Measured properties

- KNbO3 (ceramic): ferroelectric Curie temperature (experimental) 415 °C
- BaZr0.15Ti0.85O3 (permittivity maximum Tm, at 1 kHz): ferroelectric Curie temperature (experimental) 65 °C
- K0.465Na0.465Li0.07NbO3 (ceramic, perovskite): ferroelectric Curie temperature (experimental) 460 °C
- Ba0.99Ta0.01Ti0.995Zn0.005O3 (ceramic, tetragonal perovskite, approximate, 95% dense, nominal composition): ferroelectric Curie temperature (experimental) 123 °C
- LiNbO3 (doped with 5.36 mol% Mg, congruent Li/Nb 0.946): ferroelectric Curie temperature (experimental) 1210 °C
- K0.47Na0.47Li0.06NbO3 (ceramic, perovskite): ferroelectric Curie temperature (experimental) 460 °C
- Ba0.995Ce0.005Ti0.99875O3 (ceramic, at 1 kHz, conventionally sintered): ferroelectric Curie temperature (experimental) 133 °C
- SrBi2Ta2O9 (layer-structure oxide): ferroelectric Curie temperature (experimental) 335 °C